Laboratory data

formula	Vickers hardness (measured) [kgf/mm²]
W2C (hcp, microhardness, 50 g load)	3000
TiN (δ)	2100
HfN (fcc, HV0.05)	1850
Al2O3 (ceramic, sol-gel grit, microwave sintered 1400 C/45 min, density 3.94 g/cm3)	2390
Ag (473 K)	23
MgO ((100) face, microhardness, 500 g load)	910
TiC (cubic, 50 kg load)	3000
W0.95Re0.05 (polycrystal, as cast, 5 wt% Re alloy)	390